As measured, InS (oP8, for In-In) is found to have a bond length of 2.8 Å.

As measured, CaCO3 (R-3c, calcite, six equal cation-anion distances, for Ca-O) is found to have a bond length of 2.36 Å.

AsI3 (BiI3 type, short bond of distorted octahedron, for As-I) was studied experimentally, and its bond length equals 2.556 Å.

VS4 (short distance within V-V pairs, for V-V, along c) was studied experimentally, and its bond length equals 2.83 Å.

EuAgAs (P63/mmc, Ni2In type, for As-Eu) was studied experimentally, and its bond length equals 3.3 Å.

As measured, LuC2 (tetragonal, within C2 pair, for C-C) is found to have a bond length of 1.276 Å.

As measured, CuF2 (four short bonds of Jahn-Teller elongated octahedron, for Cu-F) is found to have a bond length of 1.93 Å.

As measured, Zn5(OH)8(NO3)2(H2O)2 (C2/m, octahedral Zn(2)-OH, two bonds, for Zn-O) is found to have a bond length of 2.118 Å.

CuNCS (β, for N-C) was studied experimentally, and its bond length equals 1.15 Å.

Cs3VCl6(H2O)4 (Immm, for V-Cl) was studied experimentally, and its bond length equals 2.377 Å.

As measured, NiO (for Ni-O) is found to have a bond length of 2.088 Å.

Sb4O5(OH)ClO4(H2O)0.5 (shortest Sb(III)-O distance, for Sb-O) was studied experimentally, and its bond length equals 1.952 Å.

Li6Si2O7 (mean over SiO4 tetrahedra, for Si-O) was studied experimentally, and its bond length equals 1.639 Å.

As measured, TiCl3 (β, for Ti-Cl) is found to have a bond length of 2.45 Å.

As measured, Cs8Mo30Se32 (R-3, within Mo(3) triangle, for Mo-Mo) is found to have a bond length of 2.655 Å.

CaAl2(Al2Si2)O10(OH)2 (Cc, margarite-2M1, mean over tetrahedral sites T(11) and T(22), about Si0.14Al0.86, for Al-O) was studied experimentally, and its bond length equals 1.748 Å.